Reported measurements

When Au (quenched from 700 °C, resistivity recovery at 40-50 °C) is measured, the vacancy migration energy is 0.8 eV.
Researchers measured RbI (Fm-3m, NaCl structure, for Rb) and found that its vacancy migration energy is 0.6 eV.
When NaCl (doped material, for Na) is measured, the vacancy migration energy is 0.63 eV.
Researchers measured ZnS (tentative assignment; decay of singly negative Zn vacancy, for Zn) and found that its vacancy migration energy is 1.04 eV.
When Cu2S (β, for Cu, 403 to 483 K) is measured, the vacancy migration energy is 0.26 eV.
When Zn (P63/mmc, hcp, along c) is measured, the vacancy migration energy is 0.34 eV.
Researchers measured Cu (monovacancy) and found that its vacancy migration energy is 0.72 eV.
Researchers measured W (Im-3m, bcc) and found that its vacancy migration energy is 1.7 eV.